{"formula": "ZnS (F-43m, at 486 nm, zincblende)", "source": "measured", "refractive index": 2.4313}
{"formula": "CdSe (at 800 nm, hexagonal, 6mm, along c)", "source": "measured", "refractive index": 2.6607}
{"formula": "ZrSiO4 (I41/amd, zircon, typical value, along c)", "source": "measured", "refractive index": 1.968}
{"formula": "ZnSe (F-43m, at 529 nm, zincblende)", "source": "measured", "refractive index": 2.66}
{"formula": "Sr(OH)2 (at 589 nm, greatest principal value)", "source": "measured", "refractive index": 1.61}
{"formula": "AlF(OH)2 (at 589 nm, least principal value)", "source": "measured", "refractive index": 1.532}
{"formula": "ZnSO4(H2O)7 (at 589 nm, orthorhombic, least principal value, 298 K)", "source": "measured", "refractive index": 1.457}
{"formula": "Zn2(AsO4)(OH) (Pnnm, at 589 nm, adamite, natural, Mapimi, least principal value)", "source": "measured", "refractive index": 1.722}
{"formula": "K5Ce(SO4)4 (at 488 nm, greatest principal value)", "source": "measured", "refractive index": 1.588}
{"formula": "FeSiO3 (at 589 nm, clinoferrosilite, least principal value)", "source": "measured", "refractive index": 1.764}
{"formula": "Na0.071Ca0.926K0.003Al1.926Si2.074O8 (at 589 nm, anorthite, natural, middle principal value)", "source": "measured", "refractive index": 1.582}
{"formula": "BaCO3 (Pnma, at 589 nm, witherite, least principal value)", "source": "measured", "refractive index": 1.529}